Measured properties

[experimental] YbCo2Zn20: Curie-Weiss temperature = -1.4 K
[experimental] YbMn6Al6 (I4/mmm, ThMn12 type): Curie-Weiss temperature = -23 K